## Cu0.756Sb0.244 (polycrystal, χ, for Cu, 663 K)
Measured results
diffusion coefficient: 7e-09 cm²/s

## LiNbO3 (Li2O out-diffusion in vacuum, for Li, in the basal plane, 1373 K)
Measured results
diffusion coefficient: 4.2e-09 cm²/s